Laboratory data

As measured, NH4Mg(H2O)6Cl3 (perovskite, distorted perovskite, multiple cell) is found to have a unit cell of a = 13.3 Å, b = 6.66 Å, c = 6.68 Å.
As measured, PdSe2 (orthorhombic, deformed pyrite type) is found to have a unit cell of c = 7.67 Å.
As measured, Ca9.5Y0.667(VO4)7 (R3c, powder, whitlockite type) is found to have a unit cell of a = 10.82 Å, c = 37.908 Å.
Ni10P3Sn5 (Ni10P3Sn5 type, triclinic) was studied experimentally, and its unit cell equals b = 8.415 Å.
TiAs2 (TiAs2 type) was studied experimentally, and its unit cell equals b = 8.915 Å.
Zn3(AsO4)2(H2O)2 (warikahnite) was studied experimentally, and its unit cell equals a = 6.71 Å, b = 8.989 Å, c = 14.533 Å.
Pb(Yb0.5Nb0.5)O3 (perovskite) was studied experimentally, and its unit cell equals a = 4.15 Å.
As measured, CePO4 (monazite) is found to have a unit cell of a = 6.777 Å, b = 6.993 Å, c = 6.445 Å.
Mg2Si (Fm-3m, antifluorite) was studied experimentally, and its unit cell equals a = 6.34 Å.
In2.9Mo15Se19 was studied experimentally, and its unit cell equals c = 19.49 Å.
Co(OH)1.5(NO3)0.5 (P-3m1, C6 type) was studied experimentally, and its unit cell equals a = 3.17 Å, c = 6.95 Å.
As measured, Te (hexagonal) is found to have a unit cell of a = 4.457 Å, c = 5.927 Å.
As measured, Fe0.788Cr0.212 (powder, bcc, nanocrystalline, ball-milled 24 h, composition converted from wt%) is found to have a unit cell of a = 2.88 Å.
La0.8Sr0.2Fe0.7Ni0.3O3 (powder, orthorhombic perovskite, oxygen content 3-delta, delta not stated; calcined at 900 C) was studied experimentally, and its unit cell equals a = 5.53 Å, b = 7.775 Å, c = 5.486 Å.
Ba0.97Mg0.03Ti2O5 (polycrystal) was studied experimentally, and its unit cell equals a = 16.903 Å, b = 3.932 Å, c = 9.41 Å.
Mn0.15Zr0.85F3.7 (Fm-3m, cubic, ReO3 type, approximate value) was studied experimentally, and its unit cell equals a = 8 Å.